Measured properties

Task: give the experimental result for Sn (Fd-3m, grey tin, 298 K).
Answer: formation enthalpy -2 kJ/mol

Q: What formation enthalpy has been measured for Na2S(H2O)9 (298.15 K)?
A: -3083 kJ/mol.

Q: What formation enthalpy has been measured for GeS (orthorhombic, 298 K)?
A: -76.1 kJ/mol.

Q: What formation enthalpy has been measured for MnTiO3 (pyrophanite, 298 K)?
A: -1350.7 kJ/mol.

Task: give the experimental result for Sr(NO3)2 (298 K).
Answer: formation enthalpy -978 kJ/mol

Task: give the experimental result for Ta2O5 (298 K).
Answer: formation enthalpy -2090.9 kJ/mol

Q: What formation enthalpy has been measured for La3Ni?
A: -52.1 kJ/mol.

Q: What formation enthalpy has been measured for Sr(IO3)2 (298 K)?
A: -1019 kJ/mol.

Q: What formation enthalpy has been measured for FeI2 (298 K)?
A: -116.4 kJ/mol.

Q: What formation enthalpy has been measured for PdCl2 (hexagonal, 298 K)?
A: -173.2 kJ/mol.

Q: What formation enthalpy has been measured for La(OH)3 (298.15 K)?
A: -1410 kJ/mol.

Task: give the experimental result for C (diamond, 298 K).
Answer: formation enthalpy 1.895 kJ/mol

Q: What formation enthalpy has been measured for CoSi?
A: -92 kJ/mol.

Task: give the experimental result for Ag2CrO4 (298 K).
Answer: formation enthalpy -712 kJ/mol

Q: What formation enthalpy has been measured for NbCl2.33?
A: -475 kJ/mol.

Q: What formation enthalpy has been measured for TbO2 (cubic, 298 K)?
A: -971.5 kJ/mol.